composition, source, resistivity [μΩ cm]
ZrC (293 K), measured, 60
"C36Rb (stage 3 graphite intercalation compound, in the basal plane)", measured, 6.67
Pt0.807Ru0.193 (composition converted from weight percent), measured, 43
"W (bcc, 273 K)", measured, 4.89
"Cd (electrical conductivity, 298 K)", measured, 7.14
UN (300 K), measured, 146
"KCu4S3 (conductivity, in the layer plane, approximate, in the basal plane, 298 K)", measured, 120
"HfSi2 (film, 293 K)", measured, 70
"Co90Fe10 (film, 20 Å thick)", measured, 19
Ag0.7Pd0.3, measured, 14.93
"Lu (hcp, 298 K)", measured, 58.2
"Pt (Fm-3m, fcc, 295 K)", measured, 10.4
"C (graphite, natural crystal, sample EP-14, in the basal plane, 77.4 K)", measured, 20
"Pa (α-Pa, 293 K)", measured, 17.7
"U (P42/mnm, beta, 1000 K)", measured, 56
"Al72.5Mn17.4Si10.1 (polycrystal, α (1/1 crystalline approximant), annealed as-cast, semimetallic, 300 K)", measured, 3100
"PuPt2 (Fd-3m, MgCu2 type, 300 K)", measured, 113
"Mn (α, 273 K)", measured, 137
Fe0.880Si0.120 (composition converted from wt% Si), measured, 70
"Au0.087Pd0.913 (15 wt% Au, 300 K)", measured, 16.01
"Ag (film, electrodeposited, annealed 2 h at 200 C)", measured, 1.7
TiN (face-centred cubic), measured, 11.1
Pt0.875Rh0.125 (293 K), measured, 18.4
"Zn (P63/mmc, hcp)", measured, 5.9